Measured properties

Fe2O3 (α, 1s, for O) | experimental | core-level binding energy 530.2 eV
CaF2 (Fm-3m, fluorite, 2p3/2, untreated mineral surface, for Ca) | experimental | core-level binding energy 347.74 eV
WO3 (amorphous, film, 4f7/2, W6+ state, CVD film deposited at 400 C, for W) | experimental | core-level binding energy 36 eV
Se (L2 (2p1/2), for Se) | experimental | core-level binding energy 1476 eV
MoS2 (2p3/2, for S) | experimental | core-level binding energy 162.4 eV
LiMnO2 (layered, 2p3/2, Mn3+, for Mn) | experimental | core-level binding energy 641.6 eV
SiO2 (amorphous, film, 3d, As-implanted oxide, annealed in N2 at 1100 C, for As) | experimental | core-level binding energy 41.4 eV
KI (4d5/2, relative to conduction band bottom, for I) | experimental | core-level binding energy 52.5 eV
Pd (M4 (3d3/2), for Pd) | experimental | core-level binding energy 340 eV
Si2N2O (powder, 2p, for Si) | experimental | core-level binding energy 101.7 eV
FeS2 (pyrite, 2p3/2, cleaved surface before etching, for S) | experimental | core-level binding energy 162.5 eV
Au (4p1/2, for Au) | experimental | core-level binding energy 645 eV
FeAl2O4 (Al 2p, for Al) | experimental | core-level binding energy 74.5 eV
ZnO (2p1/2, bulk, for Zn) | experimental | core-level binding energy 1045 eV
Tl (4f5/2, for Tl) | experimental | core-level binding energy 122 eV
RbF (3p1/2, for Rb) | experimental | core-level binding energy 246 eV